Laboratory data

Measurements on Dy (helical order) yield a Néel temperature of 179 K.

Measurements on EuNiGe3 (I4mm, polycrystal, BaNiSn3 type, second antiferromagnetic transition at 11.4 K) yield a Néel temperature of 14 K.

By experiment, one obtains for BiCr0.4Ga0.6O3 (R3c, powder, no specific heat anomaly) a Néel temperature of 18 K.

Measurements on FeTiO3 (bulk; printed as Curie temperature) yield a Néel temperature of 55 K.

By experiment, one obtains for CuFeO2 (R-3m, polycrystal, delafossite, upper of two antiferromagnetic transitions (second at 11 K)) a Néel temperature of 16 K.

Measurements on Sr0.5Bi0.5Fe0.5Mn0.5O3 (perovskite, cluster glass state below transition) yield a Néel temperature of 226 K.

By experiment, one obtains for MnS1.07 (α) a Néel temperature of 156 K.

Measurements on ReK2Cl6 yield a Néel temperature of 12.3 K.

By experiment, one obtains for PrBa2Cu3O6 (Pr sublattice, for Pr) a Néel temperature of 10 K.

By experiment, one obtains for EuTiO3 (G-type antiferromagnetic) a Néel temperature of 5.5 K.

Measurements on Sr2ZnReO6 (double perovskite, mixed I4/m and P21/n) yield a Néel temperature of 20 K.

Measurements on HoFeO3 (Ho ordering, for Ho) yield a Néel temperature of 6.5 K.

By experiment, one obtains for FeTiO3 (ilmenite) a Néel temperature of 60 K.

Measurements on RbMnCl3(H2O)2 (Pcca, α) yield a Néel temperature of 4.56 K.

Measurements on LaErO3 (orthorhombic perovskite) yield a Néel temperature of 2.4 K.

Measurements on CeAgSn yield a Néel temperature of 5.5 K.